Reported measurements

PbS (S excess, for Pb, 773 to 1073 K) | measured | activation energy of diffusion 1 eV
Al0.68Ga0.32As (film, intrinsic, As-rich (about 1 atm As), for Ga) | measured | activation energy of diffusion 3.51 eV
Cu3Sn (ordered A3B structure, bcc when disordered, off-stoichiometric, 79.8 at.% Cu, for Sn) | measured | activation energy of diffusion 1.11 eV
Zn (dilute, for Cu, along c, 611 to 688 K) | measured | activation energy of diffusion 1.28 eV
GaAs (for P, 1073 to 1423 K) | measured | activation energy of diffusion 2.9 eV
Si (vacancy-limited, interstitial-substitutional mechanism, reanalysed data, for Au, 973 to 1573 K) | measured | activation energy of diffusion 3.12 eV
Si (deuterium, for D) | measured | activation energy of diffusion 0.5 eV
Si (low dopant concentration, for C, 1323 to 1673 K) | measured | activation energy of diffusion 2.9 eV
Cu (for D, 703 to 913 K) | measured | activation energy of diffusion 0.39 eV
LiF (Fm-3m, NaCl type, for F, 853 to 1103 K) | measured | activation energy of diffusion 2.3 eV
GaAs (furnace anneal, evaporated GaAs:Zn2As3 source, for Zn, 873 to 1023 K) | measured | activation energy of diffusion 1.6 eV
Re (for N, 1473 to 2273 K) | measured | activation energy of diffusion 1.5915 eV